AsS (realgar) | measured | unit cell a = 9.325 Å, b = 13.571 Å, c = 6.587 Å
Cs2AgNdCl6 (Fm-3m, elpasolite (cubic K2NaAlF6 type)) | measured | unit cell a = 10.852 Å
HoH3 (P-3c1, HoH3 type) | measured | unit cell a = 6.31 Å, c = 6.56 Å
DyTiO3 (orthorhombic) | measured | unit cell a = 5.361 Å, b = 5.659 Å, c = 7.647 Å
H0.76NbS2 (P63/mmc) | measured | unit cell a = 3.34 Å, c = 12.39 Å
Mn0.54Ti0.41O (Fm-3m, NaCl type) | measured | unit cell a = 4.442 Å
CaB6 (cubic) | measured | unit cell a = 4.151 Å
U3Si2 (tetragonal) | measured | unit cell a = 7.315 Å
MgLiSb (C1) | measured | unit cell a = 6.61 Å
CaSi (TlI type) | measured | unit cell b = 10.73 Å, c = 3.89 Å
RbMnF4 (monoclinic, 298 K) | measured | unit cell b = 7.776 Å
Ce (Fm-3m, α, fcc, low-temperature form, below -150 C) | measured | unit cell a = 4.85 Å
Mg2Ca0.2Fe0.5Al5.3Si4O17.6(OH)2.4 (yoderite) | measured | unit cell a = 8.1 Å, b = 5.78 Å, c = 7.28 Å
LaRh4Sb8Sn4 (Im-3, filled skutterudite) | measured | unit cell a = 9.276 Å
Ca3Sm(PO4)3 (I-43d, powder, eulytite) | measured | unit cell a = 9.875 Å
Ne (Fm-3m, fcc, isotope Ne-20) | measured | unit cell a = 4.471 Å
Al2S3 (β, disordered-vacancy wurtzite type) | measured | unit cell a = 3.579 Å, c = 5.829 Å
Fe2CrO4 (Fd-3m, spinel, 298 K) | measured | unit cell a = 8.379 Å
Ga1.15Mn2.85 (P63/mmc, ε, Mg3Cd type) | measured | unit cell a = 5.36 Å, c = 4.32 Å
GdClH0.73 (R-3m, ZrBr type) | measured | unit cell a = 3.823 Å, c = 27.557 Å
DyBa2Cu3O7 (oxygen content 7-δ) | measured | unit cell c = 11.689 Å
CoPdO2 (R-3m, delafossite) | measured | unit cell a = 2.83 Å, c = 17.743 Å
Na2Mg3Fe2Si8O22(OH)2 (magnesio-riebeckite) | measured | unit cell b = 17.917 Å
P3Sn4 (R-3m, Bi3Se4 type) | measured | unit cell c = 35.346 Å